Measured properties

## Ba14LiN6Na14 (Fm-3m, 293 K)
Experimental results
unit cell: a = 17.796 Å

## Na0.10WO3 (tetragonal, 298 K)
Experimental results
unit cell: a = 5.248 Å, c = 3.895 Å

## B4C (R-3m)
Experimental results
unit cell: a = 5.6 Å, c = 12.086 Å

## Na2Mg6Si8O22F2 (fluormagnesiorichterite)
Experimental results
unit cell: a = 9.677 Å, b = 17.914 Å, c = 5.274 Å

## ErLa2S4 (I-43d, Th3P4 type)
Experimental results
unit cell: a = 8.69 Å

## Ag0.9Pb18SbTe20 (polycrystal, cubic)
Experimental results
unit cell: a = 6.459 Å

## AlOOH (boehmite)
Experimental results
unit cell: c = 2.85 Å

## FeV2O4 (Fd-3m, coulsonite)
Experimental results
unit cell: a = 8.453 Å

## Ca(Gd0.5Nb0.5)O3 (perovskite, monoclinic)
Experimental results
unit cell: a = 4.03 Å, b = 4.04 Å, c = 4.03 Å

## Cu2GeS3 (high-temperature, 298 K)
Experimental results
unit cell: a = 5.317 Å

## Eu3Al2As4 (monoclinic, 200 K)
Experimental results
unit cell: a = 13.404 Å, b = 10.393 Å, c = 6.75 Å

## Cu2GeTe3 (tetragonal)
Experimental results
unit cell: c = 5.929 Å

## BaSnSi3O9 (P-6c2, pabstite, synthetic)
Experimental results
unit cell: a = 6.733 Å, c = 9.851 Å

## SrBi2Ta2O9 (ceramic, layered perovskite)
Experimental results
unit cell: a = 5.521 Å, b = 5.514 Å

## Mn2GeS4 (orthorhombic)
Experimental results
unit cell: b = 7.441 Å

## Th3(VO4)4 (I41/amd, zircon type)
Experimental results
unit cell: a = 7.26 Å, c = 6.474 Å

## Ti(Pt0.89Ni0.11)3 (hP28)
Experimental results
unit cell: a = 5.491 Å

## HgIn2S4 (Fd-3m, spinel)
Experimental results
unit cell: a = 10.83 Å

## CdCl2 (CdCl2 type)
Experimental results
unit cell: a = 3.854 Å

## La2CuO4 (orthorhombic distorted K2NiF4 type)
Experimental results
unit cell: b = 5.402 Å

## CoGe1.5S1.5 (skutterudite, pseudocubic cell)
Experimental results
unit cell: a = 8.017 Å

## KMnCl3 (tetragonal)
Experimental results
unit cell: a = 10.024 Å, c = 9.972 Å

## EuCO3 (orthorhombic)
Experimental results
unit cell: a = 5.1 Å, b = 8.42 Å, c = 6.03 Å

## Ca3(PO4)2 (β-TCP)
Experimental results
unit cell: a = 10.429 Å, c = 37.38 Å

## Ce1.5Er0.5PbSi2S8 (trigonal)
Experimental results
unit cell: a = 8.965 Å, c = 26.584 Å

## (La0.19Sm0.21Dy0.21Er0.20Gd0.19)2O3 (Ia-3, powder, C-type bixbyite, annealed at 800 C, 21 nm crystallites, minor B-type present)
Experimental results
unit cell: a = 10.863 Å

## Cu0.5Al2.5S4 (Fd-3m, spinel)
Experimental results
unit cell: a = 9.956 Å

## Cu4ZnGe2Se7 (monoclinic)
Experimental results
unit cell: a = 12.344 Å, b = 5.62 Å, c = 8.79 Å

## TmCrO3 (orthorhombic)
Experimental results
unit cell: a = 5.209 Å

## CaCO3 (trigonal)
Experimental results
unit cell: a = 4.99 Å, c = 17.002 Å

## Np (Im-3m, γ, cubic)
Experimental results
unit cell: a = 3.524 Å

## CuGaSe2 (298 K)
Experimental results
unit cell: a = 5.61 Å